Measured properties

In the laboratory, K16Zn9Si17O51 shows a density of 2.96 g/cm³. According to lab measurements, CdTe has a density of 5.84 g/cm³. In the laboratory, SiO2 (cristobalite (tetragonal)) shows a density of 2.33 g/cm³. According to lab measurements, Se (hexagonal-rhombohedral, gray) has a density of 4.8 g/cm³. In the laboratory, Al2O3 (ceramic, 99% alumina) shows a density of 3.98 g/cm³. In the laboratory, Lu0.3Y0.7AlO3 (Ce-doped) shows a density of 6.19 g/cm³. In the laboratory, K2ZrSi3O9(H2O) (P21/c, kostylevite, measured directly, natural mineral) shows a density of 2.74 g/cm³. According to lab measurements, Bi2Te3 (R-3m, tellurobismuthite, Bi2Te2S type, 298 K) has a density of 7.862 g/cm³.